Reported measurements

formula & method & melting point [K] \\
\hline
H2 (solid, triple point, 0.0704 bar) & experiment & 14 \\
Kr (Fm-3m, fcc, triple point) & experiment & 116 \\
SO3 (long-chain form) & experiment & 307 \\
AsI3 (R-3, BiI3 type) & experiment & 415 \\
Tl (Im-3m, bcc) & experiment & 575 \\
H2 (solid, triple point, normal ortho-para composition) & experiment & 14 \\
MgAl2O4 (Fd-3m, spinel) & experiment & 2410 \\
F2O (solid) & experiment & 49 \\
F2 (β) & experiment & 54 \\
In2S3 (β) & experiment & 1360 \\
HfN & experiment & 3570 \\
GdCa4O(BO3)3 (Yb-doped, approximate value) & experiment & 1750 \\
TiN (ccp) & experiment & 3200 \\
Sn & experiment & 505 \\
Zr (cubic) & experiment & 2130 \\
Al2Te3 & experiment & 1160 \\
H2 (solid, tritium (T2)) & experiment & 21 \\
Sr(OH)2 & experiment & 783 \\
Mg2SiO4 (forsterite) & experiment & 2180 \\
Ne (solid) & experiment & 24 \\
SF6 (triple point) & experiment & 222 \\
Xe (Fm-3m, fcc, triple point) & experiment & 161 \\
Cr2O3 (R-3c, α-alumina structure) & experiment & 2710 \\
Tl2SnTe3 (Tl2SnTe3 type, incongruent) & experiment & 637 \\